Values from experiment

- Cs2Pt(CN)4Cl0.3 (conductivity, parallel to Pt chains): resistivity (lab-measured) 5000 μΩ cm